Experiments find that Sm3Fe5O12 (Ia-3d, garnet, along [100], 78 K) has a saturation magnetostriction of 159 10⁻⁶. Experiments find that Fe0.923Si0.077 (non-oriented sheet) has a saturation magnetostriction of 7.8 10⁻⁶.